Measured properties

When ZnO (P63mc, wurtzite, approximate value, Hall, 298 K) is measured, the electron mobility is 200 cm²/(V s).

When CuInS2 (I-42d, 3e+16 carriers per cm³, chalcopyrite, n-type, annealed under minimum S or Se pressure, 298 K) is measured, the electron mobility is 200 cm²/(V s).

When Mg2Sn (298 K) is measured, the electron mobility is 320 cm²/(V s).

When Al0.65Ga0.35N (film, 2.5e+19 carriers per cm³, n-type, In-Si co-doped) is measured, the electron mobility is 22 cm²/(V s).